Al2SiO5 (Pnnm, andalusite, Hill average from single-crystal elastic constants, 298 K) | experimental | transverse speed of sound 5.611 km/s
Ca5(PO4)3F (fluorapatite) | experimental | transverse speed of sound 3.81 km/s
H2O (hexagonal, polarised along [010], along [100], 257 K) | experimental | transverse speed of sound 1.9 km/s
Mg2SiO4 (forsterite, displacement along [100], along [001]) | experimental | transverse speed of sound 5.019 km/s
Na (quasi-isotropic, 298 K) | experimental | transverse speed of sound 1.34 km/s
Mg2SiO4 (Pnma, polycrystal, α (olivine), 298 K) | experimental | transverse speed of sound 4.99 km/s
Pd77.5Cu6Si16.5 (amorphous) | experimental | transverse speed of sound 1.787 km/s
Au | experimental | transverse speed of sound 1.18 km/s
Ba2NaNb5O15 (along a) | experimental | transverse speed of sound 3.65 km/s
CdSe (in the basal plane) | experimental | transverse speed of sound 1.54 km/s
Pb5(SiO4)(VO4)2 (along c, 293 K) | experimental | transverse speed of sound 1.73 km/s
Tb | experimental | transverse speed of sound 1.7 km/s